formula	standard entropy (measured) [J/(mol K)]
NbF5 (298 K)	160.4
S (rhombic, 298 K)	31.9
Fe3O4 (magnetite)	145.3
Co (α, hcp, 298 K)	30